Values from experiment

When ErSb (NaCl type) is measured, the magnetic order is antiferromagnetic.